Laboratory data

formula, source, density [g/cm³]
"Al2O3 (R-3c, α, corundum)", experimental, 3.96
"BeS (F-43m, sphalerite)", experimental, 2.36
"CaMg(PO4)F (C2/c, isokite, from X-ray cell)", experimental, 3.248
Ag (293 K), experimental, 10.49
VOSeO3(H2O) (triclinic), experimental, 3.506
CaWO4, experimental, 6.01
"Li7Eu3Nb2O12 (I41/acd, tetragonal garnet-related, X-ray density)", experimental, 5.625
"BaSO4 (barite, specific gravity, commercial pigment or extender grade)", experimental, 4.5